- SiO2 (quartz, along theta=72 deg, phi=90 deg): longitudinal speed of sound (lab-measured) 5.36 km/s
- Te (along [100], 293 K): longitudinal speed of sound (lab-measured) 2.41 km/s
- Ti: longitudinal speed of sound (lab-measured) 6.263 km/s
- GaP (298 K): longitudinal speed of sound (lab-measured) 6.32 km/s
- Al2O3 (ceramic, density 3.90 g/cm3, 298 K): longitudinal speed of sound (lab-measured) 10.8 km/s
- BeO (P63mc, wurtzite, Hill average from single-crystal constants, 298 K): longitudinal speed of sound (lab-measured) 12.157 km/s
- BaTiO3 (thickness mode of piezoelectric plate): longitudinal speed of sound (lab-measured) 5.47 km/s
- NaCl (Fm-3m, halite, isotropic average from elastic moduli, 298 K): longitudinal speed of sound (lab-measured) 4.51 km/s
- TlCl (Pm-3m, CsCl type, Hill average from single-crystal constants, 300 K): longitudinal speed of sound (lab-measured) 2.276 km/s
- Al2O3 (polycrystal, 194.65 K): longitudinal speed of sound (lab-measured) 10.88 km/s
- Ag3AsS3 (trigonal, along [001]): longitudinal speed of sound (lab-measured) 2.65 km/s
- NH4Cl (Pm-3m, CsCl type, hypersonic, at 13.776 GHz, along [110], 297 K): longitudinal speed of sound (lab-measured) 4.682 km/s
- NaAlSi2O6 (jadeite, natural sample, exact composition not known): longitudinal speed of sound (lab-measured) 8.66 km/s
- Li (quasi-isotropic, 298 K): longitudinal speed of sound (lab-measured) 5.582 km/s
- CaF2 (fluorite, along [110], 293 K): longitudinal speed of sound (lab-measured) 6.68 km/s
- AlN (film, along c): longitudinal speed of sound (lab-measured) 10.4 km/s
- Al2O3 (R-3c, corundum): longitudinal speed of sound (lab-measured) 10.84 km/s
- ZnO (film, textured polycrystalline sputtered film, density 12% below single crystal): longitudinal speed of sound (lab-measured) 4.9 km/s
- MgAl2O4 (spinel, zero-pressure intercept of fit to high-pressure data, 298 K): longitudinal speed of sound (lab-measured) 9.785 km/s
- SiO2 (amorphous): longitudinal speed of sound (lab-measured) 5.76 km/s
- Ca (348 K): longitudinal speed of sound (lab-measured) 4.18 km/s
- NaBr (Fm-3m, rock salt, Hill average of single-crystal elastic constants, 298 K): longitudinal speed of sound (lab-measured) 3.357 km/s
- CaCO3 (R-3c, calcite): longitudinal speed of sound (lab-measured) 6.53 km/s
- MgO (Fm-3m, periclase, isotropic average from elastic moduli, 298 K): longitudinal speed of sound (lab-measured) 9.68 km/s